Laboratory data

InSb (n-type, doped, 295 K) was studied experimentally, and its electron mobility equals 55000 cm²/(V s).

As measured, InP (300 K) is found to have an electron mobility of 5370 cm²/(V s).

As measured, ZnSe (film, 5.2e+15 carriers per cm³, n-type, epitaxial on semi-insulating GaAs, Hall factor taken as 1, Hall, 300 K) is found to have an electron mobility of 424 cm²/(V s).

As measured, GaAs (near-intrinsic impurity level, 500 K) is found to have an electron mobility of 3200 cm²/(V s).

InP (4.5e+15 carriers per cm³, undoped, as-grown, Hall) was studied experimentally, and its electron mobility equals 4340 cm²/(V s).

CsSb (P212121) was studied experimentally, and its electron mobility equals 500 cm²/(V s).

GaAs (F-43m, 1e+18 carriers per cm³, zincblende, p-type, 298 K) was studied experimentally, and its electron mobility equals 2000 cm²/(V s).

GaAs (low field, 450 K) was studied experimentally, and its electron mobility equals 5000 cm²/(V s).

As measured, ZnO (film, 3.4e+16 carriers per cm³, undoped, sputtered on c-sapphire at 700 °C, Hall) is found to have an electron mobility of 4 cm²/(V s).

As measured, Ba7.96Ga15.90Sn30.10 (I-43m, 4.2e+19 carriers per cm³, type-VIII clathrate, n-type, Sn flux, Hall, 300 K) is found to have an electron mobility of 28 cm²/(V s).

As measured, Fe0.58Cu0.42Cr2S4 (Fd-3m, 2.5e+20 carriers per cm³, spinel, Hall, 300 K) is found to have an electron mobility of 1.3 cm²/(V s).

As measured, GaAs (low-field) is found to have an electron mobility of 8800 cm²/(V s).